Experimental results

Experiments find that SmTe (298 K) has a bulk modulus of 40 GPa.
Experiments find that Rh (Fm-3m, fcc) has a bulk modulus of 287 GPa.